Experimental results

Experiments find that Tb2(SO4)3 (Curie-Weiss fit 293-673 K) has a Curie-Weiss temperature of -2.3 K. Experiments find that Yb0.91Fe4Sb12 (Im-3, filled skutterudite) has a Curie-Weiss temperature of 57.7 K. Experiment gives HoIn3 (Pm-3m, AuCu3 type) a Curie-Weiss temperature of -18 K. Experiment gives Co0.05Au0.95 (approximate, spin-glass alloy) a Curie-Weiss temperature of -1 K. Experiments find that Fe0.26W0.74O2.22F0.78 (powder, annealed 45 h at 600 C, disordered) has a Curie-Weiss temperature of -98 K. Experiments find that Er0.9Pr0.1 (polycrystal) has a Curie-Weiss temperature of 40.1 K. Experiment gives DyAlO3 (powder, Curie-Weiss fit from 310 K to about 600 K) a Curie-Weiss temperature of -40 K. Experiment gives Sc2MnRh5B2 a Curie-Weiss temperature of 217 K. Experiment gives LiCrMnO4 (spinel) a Curie-Weiss temperature of -84 K. Experiments find that Tb (polycrystal, hcp) has a Curie-Weiss temperature of 230 K. Experiments find that UGaNi (polycrystal, modified Curie-Weiss fit) has a Curie-Weiss temperature of 40.5 K. Experiment gives LaSrCoO4 (powder, K2NiF4 type, Curie-Weiss fit above 600 K) a Curie-Weiss temperature of -1400 K. Experiments find that Pb0.95Mn0.05Se (Fm-3m, NaCl type, Curie-Weiss fit 300-650 K) has a Curie-Weiss temperature of 0 K. Experiments find that Yb0.991Fe4Sb12 (filled skutterudite) has a Curie-Weiss temperature of 50 K. Experiment gives Gd (P63/mmc, α, in the basal plane) a Curie-Weiss temperature of 317 K. Experiment gives Sc2MnRu2Rh3B2 a Curie-Weiss temperature of -300 K. Experiment gives Tb (P63/mmc, α, polycrystal or average) a Curie-Weiss temperature of 224 K. Experiments find that MnSn2 (I4/mcm, C16 (CuAl2 type)) has a Curie-Weiss temperature of 175 K. Experiments find that TmH2.95 (polycrystal) has a Curie-Weiss temperature of -34 K. Experiment gives MnTe (hexagonal) a Curie-Weiss temperature of -692 K. Experiment gives Ce0.8Pr0.2Al2 a Curie-Weiss temperature of -17 K. Experiment gives DyCo2B2 a Curie-Weiss temperature of 67 K. Experiments find that Na2CrF4 has a Curie-Weiss temperature of 0 K. Experiments find that Pd0.52In0.48 (Curie-Weiss fit with added temperature-independent term) has a Curie-Weiss temperature of -10 K. Experiment gives PbTe (film, defect-related magnetism, sample-dependent, laser-deposited film) a Curie-Weiss temperature of 174.21 K. Experiments find that Pb0.958Eu0.042Te (Curie-Weiss fit with diamagnetic host term) has a Curie-Weiss temperature of -0.6 K. Experiments find that CrF3 (fit above 65 K) has a Curie-Weiss temperature of -135 K. Experiments find that MnCrO3 (triclinically distorted ilmenite type) has a Curie-Weiss temperature of -380 K. Experiment gives YbC2 a Curie-Weiss temperature of -388 K. Experiment gives Ho (fit above 87 K) a Curie-Weiss temperature of 87 K. Experiment gives NaMnF3 a Curie-Weiss temperature of -117 K. Experiments find that DyMn4Al8 (I4/mmm, ThMn12 type) has a Curie-Weiss temperature of -26 K.